Laboratory data

formula & method & reflectance [%] \\
\hline
Re (at 413 nm) & experiment & 48 \\
Ta (at 400 nm, electron-beam melted, polished, rms roughness 0.19 um, 298 K) & experiment & 40.9 \\
Ca4Al2Fe2O10 (at 589 nm, brownmillerite, minimum of anisotropic reflectance) & experiment & 10.8 \\
Fe (at 500 nm) & experiment & 55 \\
MnS (alabandite, rounded value) & experiment & 25 \\
Fe (at 8270 nm) & experiment & 95.6 \\
NaFeS2(H2O)2 (C2/c, at 440 nm, erdite, R2, maximum of bireflectance) & experiment & 15.3 \\
Cu2FeSnS4 (at 589 nm, stannite, in air, in the basal plane) & experiment & 26.1 \\
Hg3S2Cl2 (I213, at 470 nm, corderoite) & experiment & 16.7 \\
C (P63/mmc, graphite, visible light, along c) & experiment & 6 \\
Rh (film, at 400 nm) & experiment & 77.4 \\
Cu (at 2000 nm, mainly polished surfaces, 298 K) & experiment & 95 \\